| composition | Debye temperature [K], experimental |
|---|---|
| Pd17Se15 (calorimetric) | 234 |
| SnTe (high-temperature constant value) | 139 |
| Cr3Ir (A15) | 449 |
| Pb | 105 |
| W (Debye fit to heat capacity where Cv is about half the Dulong-Petit value, calorimetric) | 310 |
| H2 (solid) | 110 |
| Pt (bulk value) | 234 |
| Cd (fit to specific heat near half the Debye temperature, calorimetric) | 160 |
| Mg2Ni (Ni-site Debye temperature only, from gamma-ray scattering) | 420 |
| O (solid, at T about half the Debye temperature, calorimetric) | 90 |
| Ni3Al (diffraction) | 360 |
| Ar (solid, from specific heat below 2 K, calorimetric) | 92 |
| LaPt3Si (low-temperature fit, calorimetric) | 255 |
| Mo (fitted to heat capacity near half the Dulong-Petit value, calorimetric) | 380 |
| Mo61Ru39 (σ, calorimetric) | 418 |
| Ti (295 K) | 360 |